{"formula": "Cs (Im-3m, bcc, 298 K)", "source": "measured", "heat capacity [J/(mol K)]": 32}
{"formula": "Na2H2P2O7 (298 K)", "source": "measured", "heat capacity [J/(mol K)]": 198.15}
{"formula": "Ni (fcc, 293 K)", "source": "measured", "heat capacity [J/(mol K)]": 26.1}
{"formula": "Ga2O3 (β, sample 98.67% pure, 298.15 K)", "source": "measured", "heat capacity [J/(mol K)]": 91.9}
{"formula": "Mo (Im-3m, bcc, 298 K)", "source": "measured", "heat capacity [J/(mol K)]": 23.47}
{"formula": "Ta2O5", "source": "measured", "heat capacity [J/(mol K)]": 131.48}
{"formula": "Ag2CrO4 (298 K)", "source": "measured", "heat capacity [J/(mol K)]": 142}
{"formula": "H3BO3 (298 K)", "source": "measured", "heat capacity [J/(mol K)]": 81.38}
{"formula": "Lu (298 K)", "source": "measured", "heat capacity [J/(mol K)]": 26.3}
{"formula": "Mg2SiO4 (β, 298 K)", "source": "measured", "heat capacity [J/(mol K)]": 110.7}
{"formula": "Yb (mean over 0-100 C, 273 to 373 K)", "source": "measured", "heat capacity [J/(mol K)]": 25.1}
{"formula": "MgSO4 (298 K)", "source": "measured", "heat capacity [J/(mol K)]": 96.5}
{"formula": "Au (291.3 K)", "source": "measured", "heat capacity [J/(mol K)]": 25.53}
{"formula": "As (rhombohedral, 298 K)", "source": "measured", "heat capacity [J/(mol K)]": 24.6}
{"formula": "ThS2 (296.18 K)", "source": "measured", "heat capacity [J/(mol K)]": 70.29}
{"formula": "AlP (F-43m, zincblende)", "source": "measured", "heat capacity [J/(mol K)]": 42.2}
{"formula": "UO3 (γ, 298.15 K)", "source": "measured", "heat capacity [J/(mol K)]": 81.67}
{"formula": "Cs (298 K)", "source": "measured", "heat capacity [J/(mol K)]": 31.4}
{"formula": "Be (polycrystal, commercially pure grade, up to 1.5% BeO)", "source": "measured", "heat capacity [J/(mol K)]": 17.6}
{"formula": "Re (300.01 K)", "source": "measured", "heat capacity [J/(mol K)]": 25.73}
{"formula": "Al (298 K)", "source": "measured", "heat capacity [J/(mol K)]": 24.6}
{"formula": "FeS2 (pyrite, 298.15 K)", "source": "measured", "heat capacity [J/(mol K)]": 62.2}
{"formula": "Se (red, mean over range, 273 to 373 K)", "source": "measured", "heat capacity [J/(mol K)]": 26.1}
{"formula": "HgO (red, orthorhombic, 298 K)", "source": "measured", "heat capacity [J/(mol K)]": 44.06}
{"formula": "WC (298.15 K)", "source": "measured", "heat capacity [J/(mol K)]": 35.38}
{"formula": "AlSb (listed as cv, 300 K)", "source": "measured", "heat capacity [J/(mol K)]": 43.2}
{"formula": "Ca2Mg5Si8O22(OH)2 (tremolite, 301.18 K)", "source": "measured", "heat capacity [J/(mol K)]": 660}
{"formula": "FeAs (westerveldite, 298.15 K)", "source": "measured", "heat capacity [J/(mol K)]": 50.36}
{"formula": "TiO2 (P42/mnm, rutile, 298 K)", "source": "measured", "heat capacity [J/(mol K)]": 55}
{"formula": "GaAs (300 K)", "source": "measured", "heat capacity [J/(mol K)]": 47.2}
{"formula": "CuGe2P3 (smoothed by fit to measured data, 300 K)", "source": "measured", "heat capacity [J/(mol K)]": 122}
{"formula": "KH2AsO4 (I-42d, tetragonal, 298 K)", "source": "measured", "heat capacity [J/(mol K)]": 126.7}